| formula | activation energy of diffusion [kJ/mol], measured |
|---|---|
| Nb (low hydrogen concentration, for T, 223 to 303 K) | 13 |
| Na (for Au, 270 to 350 K) | 9.2 |